By experiment, one obtains for Zn a thermal conductivity of 1.1338 W/(cm K). By experiment, one obtains for Au (fcc) a thermal conductivity of 2.93 W/(cm K).